composition	band gap (lab-measured) [eV]
Si (indirect, from fit to temperature dependence, 0 K)	1.17
GaP (cubic, 77 K)	2.33
ZnS (F-43m, zincblende, 2 K)	3.84
MgO (cubic, approximate value)	7.7
In0.79Ga0.21As0.46P0.54 (film, n-type absorber layer in solar cell, grown at 550 C; composition estimated from XRD and EL peak, electroluminescence)	1.04
PbWO4 (I41/a, scheelite, approximate value)	4.33
Bi2Te2Se	0.3
GaP (indirect, 4 K)	2.38
Cs0.65Pb3.65Bi11.35Se21 (monoclinic)	0.62
Mg2Si (300 K)	0.7
InP (direct, E0 critical point, 2 K)	1.42
Te (amorphous, electrical (thermal) gap, conductivity versus temperature)	0.87
K2Sn3S7	2.38
Ga2Se3 (F-43m, α, zincblende type, approximate)	1.9
Hg5In2Te8 (298 K)	0.7
AgAlTe2 (chalcopyrite, direct, 298 K)	2.27
KTaO3 (perovskite)	3.5
InN (P63mc, film, 1.2e+18 carriers per cm³, wurtzite, n-type, renormalised gap, Burstein-Moss shift removed, residual strain, spectroscopic ellipsometry)	0.62
Ba3Ge2O4Te3 (trigonal)	2.08
SiO2 (amorphous, film, oxide on p-Si)	9.0
InAs (F-43m, zincblende, direct)	0.4
YH3 (hexagonal)	2.6
BaSnO3	3.1
S	3.82
KTaO3 (Pm-3m, cubic perovskite, electroreflectance)	3.57
CdS (P63mc, wurtzite, direct, E0A critical point, E perpendicular to c, 300 K)	2.48
Cu3HoS3 (P-3, trigonal, conductivity)	1.65
CdGeAs2 (photoconductivity, 80 K)	0.54
Ga0.22In0.78Sb (ESR and optical, 300 K)	0.22
Pb0.8Sn0.2Te (Fm-3m, NaCl type, direct, 77 K)	0.11
Cu2Mg0.6Zn0.4SnS4 (film, kesterite)	1.29
CdS (P63mc, wurtzite, 300 K)	2.41